Q: What longitudinal speed of sound has been measured for Zn4Si2O7(OH)2(H2O) (hemimorphite, near b-c plane; along = direction cosines, along [-0.012,0.701,0.713], 298 K)?
A: 5596 m/s.

Task: give the experimental result for Pd0.775Cu0.06Si0.165 (amorphous, as-spun metallic glass ribbon).
Answer: longitudinal speed of sound 4495 m/s

Task: give the experimental result for Zn4Si2O7(OH)2(H2O) (hemimorphite, near a-c plane; along = direction cosines, along [-0.346,0.027,-0.938], 298 K).
Answer: longitudinal speed of sound 5840 m/s

Q: What longitudinal speed of sound has been measured for SnSe?
A: 2730 m/s.

Task: give the experimental result for BaTiO3 (ceramic, poled ceramic, along poling axis, constant D, along c, 298 K).
Answer: longitudinal speed of sound 5470 m/s

Task: give the experimental result for SiO2 (amorphous).
Answer: longitudinal speed of sound 5973 m/s

Task: give the experimental result for Nb (293 K).
Answer: longitudinal speed of sound 5068 m/s

Q: What longitudinal speed of sound has been measured for LiNbO3 (along 35 deg rotated y)?
A: 7400 m/s.

Task: give the experimental result for Ti3AlC2 (312 MAX phase).
Answer: longitudinal speed of sound 8880 m/s

Q: What longitudinal speed of sound has been measured for ZnO (along c)?
A: 6330 m/s.

Task: give the experimental result for O2 (polycrystal, γ, 44 K).
Answer: longitudinal speed of sound 1422 m/s

Task: give the experimental result for SnS.
Answer: longitudinal speed of sound 3715 m/s